{"formula": "Yb (Im-3m, γ, bcc, phase stabilized by impurities, 1036 K)", "source": "measured", "unit cell": "a = 4.44 Å"}
{"formula": "SrAl3(PO4)(PO3OH)(OH)6 (goyazite)", "source": "measured", "unit cell": "c = 16.558 Å"}